Laboratory data

- CaMgSi2O6 (C2/c, diopside, C-centered clinopyroxene, mean of 4, tetrahedral site, for Si-O): bond length (lab-measured) 1.6 Å
- NiSb2 (Pnnm, marcasite, four of the six metal-anion distances, for Ni-Sb): bond length (lab-measured) 2.6 Å
- SrH2 (for Sr-H): bond length (lab-measured) 2.5 Å
- Ca (Fm-3m, α, A1 (fcc), for Ca-Ca, 299 K): bond length (lab-measured) 4 Å